Experimental results

| formula | density [g/cm³], experimental |
|---|---|
| Mn3B(PO4)(OH)6 (seamanite, directly measured density) | 3.128 |